Reported measurements

| compound | linear thermal expansion coefficient [10⁻⁶/K], experimental |
|---|---|
| U (α, along c, 800 K) | 44 |
| Si (Fd-3m, diamond structure, 200 K) | 1.43 |
| Mo (300 to 2400 K) | 7.2 |
| Al4.78Si1.22O9.61 (mullite, undoped fused-mullite, x = 0.39, along c, 573 to 1173 K) | 6.1 |
| Si (film, undoped polysilicon, 293 to 673 K) | 2.81 |
| C (graphite, 323 K) | 6 |
| MnWO4 | 7.7 |
| Ni (linear coefficient at 0 C, 273 K) | 11.9 |
| CsAlSi2O6 (leucite type, cubic, 873 to 1073 K) | 3 |
| GdVO4 (I41/amd, tetragonal, along a) | 1.6 |
| ThO2 (ceramic, mean) | 9.5 |
| CaCO3 (R-3c, calcite, approximate value, along c) | 32 |